Some typical values of the band gap are 1.95 eV for BaGa2SnSe6, 3.1 eV for Ga4SnS7, 1.9 eV for Ga0.51In0.49P, 1.42 eV for gallium monoarsenide (GaAs), 3.55 eV for cobalt gallate, 2.44 eV for Tb4GaSbS9, 2.4 eV for CuGa3S5, 2.84 eV for mercury thiogallate (HgGa2S4), 0 eV for Nb5Ga3 and 2.2 eV for zinc selenogallate (ZnGa2Se4).